Measurements on LiCaAlF6 (colquiriite, Cr-doped laser crystal) yield a refractive index of 1.39.